Reported measurements

formula	thermal conductivity (lab-measured) [W/(cm K)]
PtSb2 (Pa-3, 8e+17 carriers per cm³, pyrite, p-type, 77 K)	1.13
C (Fd-3m, diamond, 298 K)	20.6
B4C (ceramic, hot-pressed, density 2.5 g/cm3, 1805.38 K)	0.146
Cu (99.95% pure, 10 K)	8
U (polycrystal, α, orthorhombic, 295 K)	0.28
Pt (fcc)	0.72
ZrSiO4 (zircon, natural crystal with some impurity, along c, 362.2 K)	0.0403
TaC (ceramic, hot-pressed, density 13.87 g/cm3, scattered data, 1068.2 K)	0.375
C (Fd-3m, diamond, natural type IIa, averaged literature data, 100 K)	116.7
Mn1.41Fe1.59O4 (zero applied field; composition from metal analysis, along [-410], 10.6 K)	0.0069
In0.53Ga0.47As	0.06
Tm (along c, 298 K)	0.24